Laboratory data

According to lab measurements, Pt (Fm-3m, fcc, derived from single-crystal elastic constants, 298 K) has a bulk modulus of 282.7 GPa.
According to lab measurements, Pd (cubic, from single-crystal elastic constants, 200 K) has a bulk modulus of 191.9 GPa.
According to lab measurements, KBr has a bulk modulus of 15.8 GPa.
According to lab measurements, SiC (293 K) has a bulk modulus of 203 GPa.
According to lab measurements, NaBr (cubic, from single-crystal elastic constants, 293 K) has a bulk modulus of 19.4 GPa.
According to lab measurements, TiO2 (P42/mnm, rutile, isothermal, pressure derivative assumed 4) has a bulk modulus of 187 GPa.
According to lab measurements, CsBr (Pm-3m, CsCl structure, isothermal, 293 K) has a bulk modulus of 14.69 GPa.
In the laboratory, Ti2SC (211 MAX phase) shows a bulk modulus of 191 GPa.